Measured properties

Ti (high purity, under 5 ppm Mn and under 2 ppm Fe) by measurement -> superconducting temperature 0.42 K
YBa2Cu3O7 (polycrystal, orthorhombic) by measurement -> superconducting temperature 86 K